Experiments find that Sr(NO3)2 (298 K) has a formation enthalpy of -978.2 kJ/mol.
Experiment gives Pt3Sn a formation enthalpy of -200 kJ/mol.
Experiment gives KBrO4 (298 K) a formation enthalpy of -287.4 kJ/mol.
Experiment gives EuO a formation enthalpy of -590 kJ/mol.
Experiments find that TiO2 (298 K) has a formation enthalpy of -930 kJ/mol.
Experiments find that Pr2(SeO3)3(SeO2)3 (powder, 298 K) has a formation enthalpy of -3545.2 kJ/mol.
Experiments find that VO2 (II, 298 K) has a formation enthalpy of -721 kJ/mol.
Experiment gives Ca2Al2SiO7 (298 K) a formation enthalpy of -3956.2 kJ/mol.
Experiment gives CoS (NiAs type, 298 K) a formation enthalpy of -92 kJ/mol.
Experiments find that K3AlF6 has a formation enthalpy of -3358.1 kJ/mol.
Experiment gives Ag2S (β, 298 K) a formation enthalpy of -29.3 kJ/mol.
Experiments find that CeC2 (298 K) has a formation enthalpy of -97 kJ/mol.